{"formula": "Al(OH)3 (printed as specific gravity)", "source": "experimental", "density [g/cm³]": 2.42}